Experimental results

Bi2Te3 (R-3m, 8e+18 carriers per cm³, density-of-states, from transport) was studied experimentally, and its hole mass equals 0.46 m_e.

ZnO (heavy holes) was studied experimentally, and its hole mass equals 0.59 m_e.

PbTe (overall value) was studied experimentally, and its hole mass equals 0.2 m_e.

Si (Fd-3m, diamond, heavy holes, 298 K) was studied experimentally, and its hole mass equals 0.49 m_e.

GeSb4Te7 (P-3m1, conductivity mass, strongly degenerate p-type) was studied experimentally, and its hole mass equals 0.46 m_e.

As measured, PbS (conductivity (electric-susceptibility) mass, doped samples, 300 K) is found to have a hole mass of 0.15 m_e.

PtSb2 (Pa-3, pyrite, conductivity mass, 300 K) was studied experimentally, and its hole mass equals 0.2 m_e.

As measured, PbTe (averaged hole mass) is found to have a hole mass of 0.2 m_e.

As measured, InP (p-type, <111> direction, heavy holes) is found to have a hole mass of 0.6 m_e.

PbSe (band curvature mass of one valley, longitudinal, 298 K) was studied experimentally, and its hole mass equals 0.095 m_e.

PbTe (low temperature, transverse) was studied experimentally, and its hole mass equals 0.022 m_e.

Bi2Te3 (curvature mass, multiple valence band maxima, longitudinal, 298 K) was studied experimentally, and its hole mass equals 0.207 m_e.